Bandgap
- CePtSi: 0 eV
- Ce3In: 0 eV